As measured, Y3Fe5O12 (Ia-3d, powder, garnet, octahedral 16a site, for Fe, 298 K) is found to have a hyperfine field of 486 kOe.
As measured, FeCr2S4 (for Fe, 0 K) is found to have a hyperfine field of 180 kOe.
Fe3O4 (magnetite, low-temperature (below Verwey transition), octahedral Fe2+(II) site, for Fe, 78 K) was studied experimentally, and its hyperfine field equals 355 kOe.
As measured, La0.8Sr0.2Mn0.8Fe0.2O3 (powder, Fe3+ sextet, 11% abundance, for Fe, 15 K) is found to have a hyperfine field of 441 kOe.